Measured properties

[measured] C (diamond, acceptor, substitutional, approximate value, for B): defect level above the valence band = 0.35 eV
[measured] GaP (F-43m, zincblende, deep acceptor, for Cu): defect level above the valence band = 0.39 eV
[measured] NiO (film, acceptor, first ionization level, magnetron sputtered, for Ni vacancy): defect level above the valence band = 0.35 eV
[measured] Ge (first level of triple acceptor, for Ag): defect level above the valence band = 0.13 eV